{"formula": "La4Os6O19 (I23, La4Re6O19 type, for Os-Os)", "source": "experimental", "bond length [Å]": 2.499}
{"formula": "Cu2(OH)3Br (P21/m, botallackite type, shortest Cu-OH distance, Cu(I) site, for Cu-O)", "source": "experimental", "bond length [Å]": 1.92}
{"formula": "K2O2 (Cmce, for O-O)", "source": "experimental", "bond length [Å]": 1.5}
{"formula": "CoSb3 (skutterudite, longer side of Sb4 rectangle, for Sb-Sb)", "source": "experimental", "bond length [Å]": 2.98}
{"formula": "Y0.8Pr0.2Ba2Cu3O7 (orthorhombic, Pr-O(2) bond, shared Y/Pr site, for Pr-O)", "source": "experimental", "bond length [Å]": 2.4202}
{"formula": "NiTh (oP16, for Ni-Ni)", "source": "experimental", "bond length [Å]": 2.67}
{"formula": "CsI (for Cs-I)", "source": "experimental", "bond length [Å]": 3.96}
{"formula": "NH4Cl (CsCl type, distance between ammonium and halide ion centres, for NH4-Cl)", "source": "experimental", "bond length [Å]": 3.34}